Laboratory data

compound	thermal conductivity (measured) [W/(m K)]
MgF2 (tetragonal, along c, 300 K)	21
KCl (solidified from melt, 83 K)	40.2
SiO2 (amorphous, film, 300 nm BESOI oxide film, 300 K)	0.66
ZnO (ball-milled sample, 1073 K)	8
BaAl2Si2O8 (celsian, 1273 K)	3
ZrO2 (ceramic, tetragonal, Y2O3-stabilised (Y-TZP), 293 K)	2.5
Pt0.442Rh0.558 (60 wt% Pt, 40 wt% Rh, 400 K)	51.9
SiO2 (amorphous, vitreous silica, 373 K)	1.423
Fe (300 K)	75.7
BiSbTe3 (film, across film plane, 50 nm thick film, 298 K)	0.36
Mg0.2Co0.2Ni0.2Cu0.2Zn0.2O (Fm-3m, film, rock salt, epitaxial, tetragonally distorted, equimolar cations)	2.9
CeTe2 (300 K)	1.25